{"formula": "LaFe4Sb12 (Im-3, skutterudite, 99% dense, 298 K)", "source": "experimental", "bulk modulus [GPa]": 89}
{"formula": "RbBr (polycrystal, 298 K)", "source": "experimental", "bulk modulus [GPa]": 13}
{"formula": "Ar (solid, solid, below room temperature)", "source": "experimental", "bulk modulus [GPa]": 1.3}
{"formula": "Cu (Fm-3m, fcc)", "source": "experimental", "bulk modulus [GPa]": 137}
{"formula": "Cd (0 K)", "source": "experimental", "bulk modulus [GPa]": 52.5}
{"formula": "Fe (298 K)", "source": "experimental", "bulk modulus [GPa]": 166.71}
{"formula": "MgO (cubic, from single-crystal elastic constants, 293 K)", "source": "experimental", "bulk modulus [GPa]": 166}
{"formula": "Al2O3 (R-3c, corundum type, ruby, 0.4 mol% Cr, K' fixed at 4, 300 K)", "source": "experimental", "bulk modulus [GPa]": 257}